{"formula": "Zn3CdS(BO2)6 (powder, boralite (sodalite type), for Zn-S)", "source": "experimental", "bond length [Å]": 2.221}
{"formula": "(As2O)(SO4)2 (As-O-As bridge, average, for As-O)", "source": "experimental", "bond length [Å]": 1.75}
{"formula": "UO2(OH)2 (γ, short bond in uranyl group, for U-O)", "source": "experimental", "bond length [Å]": 1.81}
{"formula": "La6.16Sr1.84Cu7.66O20 (P4/mbm, shortest, Cu2-O4, for Cu-O)", "source": "experimental", "bond length [Å]": 1.869}
{"formula": "TlBa2(Ca0.83Tl0.17)Cu2O6.75 (P4/mmm, Tl-1212, in-plane Cu-O, for Cu-O, 298 K)", "source": "experimental", "bond length [Å]": 1.929}
{"formula": "Au (for Au-Au)", "source": "experimental", "bond length [Å]": 2.9}
{"formula": "C (P63/mmc, hexagonal graphite, for C-C, 293 K)", "source": "experimental", "bond length [Å]": 1.421}
{"formula": "BaMnFeF7 (P21/c, mean of octahedron, for Fe-F)", "source": "experimental", "bond length [Å]": 1.93}
{"formula": "SrPdF4 (I4/mcm, KBrF4 type, for Sr-F)", "source": "experimental", "bond length [Å]": 2.53}
{"formula": "Na2TiGeO5 (P4/nmm, for Ge-O)", "source": "experimental", "bond length [Å]": 1.74}
{"formula": "Cr2MgO4 (Fd-3m, spinel, for Cr-O)", "source": "experimental", "bond length [Å]": 2}
{"formula": "Cu2Te (low-temperature, hP6, for Cu-Cu)", "source": "experimental", "bond length [Å]": 2.33}
{"formula": "Ca3Sc2Si3O12 (Ia-3d, garnet, for Si-O)", "source": "experimental", "bond length [Å]": 1.645}
{"formula": "Sn (Fd-3m, α, diamond type, for Sn-Sn)", "source": "experimental", "bond length [Å]": 2.811}
{"formula": "Mg28Ge10O48 (Pbam, Ge(1)-O(7), octahedral Ge, for Ge-O)", "source": "experimental", "bond length [Å]": 1.899}
{"formula": "Bi2O3 (α, shortest of several unequal Bi-O distances, for Bi-O)", "source": "experimental", "bond length [Å]": 2.08}
{"formula": "BN (P63/mmc, hexagonal (α-BN), within the layer, for B-N)", "source": "experimental", "bond length [Å]": 1.45}
{"formula": "TiF4 (shortest (terminal) of three M-X distances in the MX6 octahedron, for Ti-F)", "source": "experimental", "bond length [Å]": 1.716}
{"formula": "Nb2Co4O9 (P-3c1, Nb2Mn4O9 type, Co(2) site, shortest, for Co-O)", "source": "experimental", "bond length [Å]": 1.99}
{"formula": "Ca8Mg10(PO4)12 (grand mean over phosphate tetrahedra, for P-O)", "source": "experimental", "bond length [Å]": 1.538}
{"formula": "Yb (Fm-3m, fcc, for Yb-Yb)", "source": "experimental", "bond length [Å]": 3.866}
{"formula": "In (for In-In)", "source": "experimental", "bond length [Å]": 3.23}
{"formula": "Zr (Im-3m, β, bcc, high-temperature phase, 867 C, for Zr-Zr)", "source": "experimental", "bond length [Å]": 3.132}
{"formula": "Co (P63/mmc, hcp, for Co-Co, 293 K)", "source": "experimental", "bond length [Å]": 2.506}